Experimental results

| composition | shear modulus [GPa], experimental |
|---|---|
| SiC (ceramic, alpha, sintered, >98 wt% SiC, bulk density 3.14-3.18 g/cm3, 1273 K) | 169 |
| CoO (Fm-3m, rock salt, Hill average from single-crystal constants, 300 K) | 72 |
| MgO (Fm-3m, rock-salt, approximate, 300 K) | 130 |
| SrO (298 K) | 58.1 |
| Zn (hexagonal) | 39.5 |
| Fe (maximum over crystal directions, 298 K) | 115.8 |
| Al2O3 (R-3c, ceramic, corundum, 99.9% pure, 1-6 um grains) | 158 |
| SiO2 (amorphous, fused silica) | 32 |
| Pt0.899Ir0.101 (973 K) | 62.8 |
| Mn80.1Ni19.9 (polycrystal, 293 K) | 36 |
| KCoF3 (Pm-3m, perovskite, Hill average of measured single-crystal constants, 298 K) | 36.84 |
| Ge (Fd-3m, diamond, single-crystal (C11-C12)/2, not polycrystal average, 300 K) | 40.4 |